Reported measurements

compound, source, saturation magnetisation [T]
"Ni (Fm-3m, fcc, extrapolated to 0 K, 0 K)", measured, 0.628